Measured properties

Experiment gives UO2 (800 K) a thermal conductivity of 4.67 W/(m K).
Experiment gives Pb (fcc, 298 K) a thermal conductivity of 35.3 W/(m K).
Experiments find that Ni (approximate, rounded value) has a thermal conductivity of 84 W/(m K).
Experiment gives Al2O3 (ceramic, density 3.8 g/cm3, approximate, 373 K) a thermal conductivity of 30 W/(m K).
Experiments find that CeFe4Sb12 (Im-3, polycrystal, 5.5e+21 carriers per cm³, filled skutterudite, total, p-type, 98% dense, 298 K) has a thermal conductivity of 1.4 W/(m K).
Experiment gives BeO (ceramic, corrected to zero porosity, 873 K) a thermal conductivity of 46.88 W/(m K).
Experiments find that Al2O3 (R-3c, sapphire, 298 K) has a thermal conductivity of 45.98 W/(m K).
Experiment gives Zn (673 K) a thermal conductivity of 93.3 W/(m K).
Experiment gives Mn4B a thermal conductivity of 5 W/(m K).
Experiments find that C (graphite, pyrolytic, along c, 1000 K) has a thermal conductivity of 1.6 W/(m K).
Experiment gives Sn (293 K) a thermal conductivity of 65.3 W/(m K).
Experiments find that C (graphite, approximate maximum, in the basal plane, 100 K) has a thermal conductivity of 3000 W/(m K).